Values from experiment

- Mo5Si3 (tetragonal T1, from lattice constants): density (measured) 8.2 g/cm³
- CaF2 (fluorite): density (measured) 3.1 g/cm³
- Zr (commercial grade containing Hf, cold-rolled): density (measured) 6.5 g/cm³
- EuI2 (P2/c, monoclinic): density (measured) 5.5 g/cm³
- Si3N4 (ceramic, bearing-ball grade): density (measured) 3.2 g/cm³
- Al2SiO4F2 (topaz, natural colourless gem): density (measured) 3.6 g/cm³
- Bi2O3 (296.45 K): density (measured) 9.3 g/cm³
- K2CrOH(CrO4)2 (P21/m, directly measured): density (measured) 3.1 g/cm³
- Co (about 100% Co): density (measured) 8.8 g/cm³
- K4Pb6(PO4)4(SeO4)2 (hexagonal, calculated from X-ray cell): density (measured) 5.6 g/cm³
- SiO2 (β-cristobalite, low-temperature tetragonal form, 293 K): density (measured) 2.3 g/cm³
- Zr (293 K): density (measured) 6.5 g/cm³
- Ti5Si4 (P41212, tetragonal): density (measured) 4.2 g/cm³
- WCl2O2: density (measured) 4.7 g/cm³
- CaCO3 (R-3c, calcite, from specific gravity of mineral): density (measured) 2.7 g/cm³
- Mg3Si2O5(OH)4 (chrysotile, approximate specific gravity): density (measured) 2.5 g/cm³
- Hg3(CO3)(OH)(H2O)2 (Pbca, peterbaylissite, calculated from X-ray cell): density (measured) 7.1 g/cm³
- Pb (from specific gravity, average value): density (measured) 11 g/cm³
- CdAs2 (293 K): density (measured) 5.9 g/cm³
- FeNi (Fm-3m, taenite, from unit cell): density (measured) 8.3 g/cm³
- GdB12 (cubic, theoretical density): density (measured) 4.5 g/cm³
- Sr(OH)2(H2O)8 (P4/mcc, tetragonal): density (measured) 1.9 g/cm³
- Fe7C3 (P63mc, hexagonal, 300 K): density (measured) 7.6 g/cm³
- Np (α, orthorhombic, 293 K): density (measured) 20 g/cm³